[measured] Fe (standard enthalpy of atomization): cohesive energy = 415.5 kJ/mol